Experimental results

Experiment gives CuGaGeS4 (tetragonal, calculated from lattice parameters) a density of 3.88 g/cm³. Experiment gives TlNO3 (orthorhombic) a density of 5.55 g/cm³. Experiments find that HfO2 has a density of 10.2 g/cm³. Experiments find that Cu1.77S (digenite, cubic, deformed fluorite, S-rich side, 298 K) has a density of 5.602 g/cm³. Experiment gives GdN (cubic, theoretical (fully dense) density) a density of 9.1 g/cm³. Experiments find that Nd2(SO4)3(H2O)8 (306.05 K) has a density of 2.851 g/cm³. Experiments find that SiC (298 K) has a density of 3.22 g/cm³. Experiments find that Mg2FeH6 has a density of 2.72 g/cm³. Experiments find that Al2SO6(H2O)9 (aluminite) has a density of 1.8 g/cm³. Experiments find that MgB12 has a density of 2.44 g/cm³. Experiment gives B2F4 (P21/c, monoclinic, calculated from crystal structure) a density of 1.92 g/cm³. Experiments find that Pt (cast-hammered, 298 K) has a density of 21.5 g/cm³.